Values from experiment

Researchers measured NaNO2 (clamped, X2 polar axis, along X3) and found that its static permittivity is 8.
When SrTiO3 (Pm-3m, cubic perovskite, 298 K) is measured, the static permittivity is 307.
Researchers measured Ca0.7Nd0.3Ti0.7Al0.3O3 (rhombic perovskite, at microwave frequency) and found that its static permittivity is 43.5.
When SrBi2Nb2O9 (ceramic) is measured, the static permittivity is 125.